Values from experiment

Q: What heat of fusion has been measured for FeCl2?
A: 43 kJ/mol.